[measured] Mg0.9898In0.0102 (hexagonal, derived from measured stiffnesses, Voigt and Reuss averages equal, 78 K): bulk modulus = 37.3 GPa
[measured] Ti2SC (211 MAX phase): bulk modulus = 191 GPa
[measured] KI (adiabatic): bulk modulus = 11.76 GPa
[measured] WC: bulk modulus = 421 GPa
[measured] CuGeO3 (Pmma, orthorhombic, hydrostatic pressure medium): bulk modulus = 39.5 GPa
[measured] GaAs: bulk modulus = 76.9 GPa
[measured] Fe2O3 (R-3c, hematite (α), 298 K): bulk modulus = 219 GPa
[measured] Fe2SiO4 (adiabatic, 300 K): bulk modulus = 138 GPa
[measured] ThO2 (Fm-3m, fluorite, from stiffness constants): bulk modulus = 193 GPa
[measured] NaF (Fm-3m, rocksalt, isothermal, from compiled elastic constants, 298 K): bulk modulus = 46.55 GPa
[measured] MgF2 (adiabatic): bulk modulus = 101.9 GPa
[measured] PbTe (8-coordinate, high-pressure phase): bulk modulus = 38.1 GPa